As measured, Rh (Fm-3m, fcc) is found to have a unit cell of a = 3.82 Å.
Ga2PbGeSe6 (orthorhombic) was studied experimentally, and its unit cell equals a = 47.135 Å, b = 7.578 Å, c = 12.161 Å.
YScS3 (orthorhombic) was studied experimentally, and its unit cell equals a = 7 Å, b = 6.36 Å, c = 9.46 Å.
As measured, Cu2(OH)3Cl (botallackite type) is found to have a unit cell of a = 5.63 Å.
GdFe1.2Al0.8 (P63/mmc, MgZn2 type (C14)) was studied experimentally, and its unit cell equals c = 8.73 Å.
As measured, RuSi2 (β-FeSi2 type, orthorhombic, 300 K) is found to have a unit cell of a = 10.053 Å, b = 8.028 Å, c = 8.124 Å.
As measured, Li2Tl(PO3)3 is found to have a unit cell of a = 12.039 Å, b = 12.898 Å, c = 10.556 Å.
CeS (Fm-3m, NaCl type, 298 K) was studied experimentally, and its unit cell equals a = 5.779 Å.
As measured, Cs2U3F14 (monoclinic) is found to have a unit cell of b = 8.46 Å, c = 20.88 Å.
Tb (α', orthorhombic, 220 K) was studied experimentally, and its unit cell equals a = 3.605 Å, b = 6.244 Å, c = 5.706 Å.
As measured, PrBa2Cu2.85Ga0.15O7 (ceramic, oxygen content 7-δ) is found to have a unit cell of a = 3.911 Å, b = 3.916 Å, c = 11.703 Å.
As measured, Tb0.5Y0.5Co3B2 (P6/mmm, 300 K) is found to have a unit cell of a = 5.041 Å, c = 3.023 Å.
As measured, La(OH)3 (hexagonal) is found to have a unit cell of a = 6.52 Å, c = 3.86 Å.
Au6Hg5 (P63/mcm, hexagonal, in equilibrium with Hg) was studied experimentally, and its unit cell equals a = 6.994 Å, c = 10.148 Å.
ErFe6Ge6 (P6/mmm, YCo6Ge6 type) was studied experimentally, and its unit cell equals a = 5.1 Å, c = 4.041 Å.
As measured, (NO)3Pr2(NO3)9 (P4132) is found to have a unit cell of a = 13.515 Å.
PdIn (Pm-3m, B2) was studied experimentally, and its unit cell equals a = 3.25 Å.
Ca10(VO4)6Cl2 (apatite) was studied experimentally, and its unit cell equals a = 10.18 Å.
UGaIr (P-62m, Fe2P type) was studied experimentally, and its unit cell equals a = 7.03 Å.
As measured, SnTe (Fm-3m, β, cubic) is found to have a unit cell of a = 6.29 Å.
As measured, AuCd (AuCd type, orthorhombic) is found to have a unit cell of a = 3.15 Å, b = 4.86 Å, c = 4.75 Å.
As measured, AgPbSb3S6 (andorite VI (senandorite), orthorhombic) is found to have a unit cell of b = 19.17 Å.
As measured, Ti (hcp (α)) is found to have a unit cell of a = 2.953 Å.
As measured, Ir (Fm-3m, fcc, 298 K) is found to have a unit cell of a = 3.84 Å.
As measured, Al2O3 (R-3c, sapphire, synthetic, 298 K) is found to have a unit cell of a = 4.759 Å, c = 12.991 Å.
NaY(WO4)2 (I41/a, scheelite-type) was studied experimentally, and its unit cell equals a = 5.205 Å, c = 11.251 Å.
FeO(OH) (akaganeite (β), tetragonal) was studied experimentally, and its unit cell equals a = 10.48 Å, c = 3.06 Å.
As measured, Cu6BaGe2S8 (orthorhombic) is found to have a unit cell of a = 6.122 Å, b = 12.084 Å, c = 17.614 Å.
ZnAs2 (monoclinic) was studied experimentally, and its unit cell equals c = 7.985 Å.
TaSe2 (3R) was studied experimentally, and its unit cell equals a = 3.437 Å.
As measured, Cs2AgEuCl6 (Fm-3m, elpasolite (cubic K2NaAlF6 type)) is found to have a unit cell of a = 10.78 Å.
Hf (P63/mmc, hcp, 293 K) was studied experimentally, and its unit cell equals a = 3.197 Å, c = 5.058 Å.